Values from experiment

NpP was studied experimentally, and its Curie-Weiss temperature equals 125 K.
Ce (γ, fit 90-293 K) was studied experimentally, and its Curie-Weiss temperature equals -42 K.
As measured, Ga0.924Mn0.076N (film, high-temperature Curie-Weiss fit, insulating, spin glass below 6 K, Mn content by SIMS, in the basal plane) is found to have a Curie-Weiss temperature of -10 K.
As measured, NdRhGe (Pnma, TiNiSi type) is found to have a Curie-Weiss temperature of -10 K.
As measured, CoCl2 is found to have a Curie-Weiss temperature of 18 K.
Co2Mn2C (perovskite) was studied experimentally, and its Curie-Weiss temperature equals 723 K.
As measured, Er2Ti2O7 (Fd-3m, pyrochlore) is found to have a Curie-Weiss temperature of -22 K.
As measured, Co0.30Ni0.70Al (Curie-Weiss fit with temperature-independent term) is found to have a Curie-Weiss temperature of -152 K.
As measured, NdAlO3 (powder, Curie-Weiss fit below 325 K) is found to have a Curie-Weiss temperature of -67 K.
(Cr0.1V0.9)5S6 (Curie-Weiss fit with temperature-independent term; mainly Pauli paramagnetic) was studied experimentally, and its Curie-Weiss temperature equals 23 K.
As measured, UCu3.5Fe1.5Al7 (polycrystal, modified Curie-Weiss fit above about 100 K) is found to have a Curie-Weiss temperature of 47 K.
ReCl4 (fit over 90-300 K) was studied experimentally, and its Curie-Weiss temperature equals -25 K.
As measured, HoAu2In (Fm-3m, L2_1 (Heusler)) is found to have a Curie-Weiss temperature of -5 K.
As measured, La1.85Sr0.15Cu0.875Ni0.125O4 (tetragonal, fit 20-300 K with temperature-independent term) is found to have a Curie-Weiss temperature of -9 K.
CaLa0.7Pr0.3BaCu3O7 (polycrystal, tetragonal, Curie-Weiss fit with temperature-independent term) was studied experimentally, and its Curie-Weiss temperature equals -14 K.
Cu0.99735Mn0.00265 (annealed, quenched-melt ingot) was studied experimentally, and its Curie-Weiss temperature equals -1.2 K.
As measured, NiCl2 (fit to data below 220 K) is found to have a Curie-Weiss temperature of 70 K.
UMn2 (Fd-3m, MgCu2 type) was studied experimentally, and its Curie-Weiss temperature equals -2000 K.
Mn11Si19 (tetragonal) was studied experimentally, and its Curie-Weiss temperature equals 38 K.
As measured, DyCo2Ge2 (I4/mmm) is found to have a Curie-Weiss temperature of -4.7 K.
As measured, PrTiO3 (ceramic) is found to have a Curie-Weiss temperature of -65 K.
As measured, Ni is found to have a Curie-Weiss temperature of 678 K.
As measured, TbBe13 (fit above 14 K) is found to have a Curie-Weiss temperature of 14 K.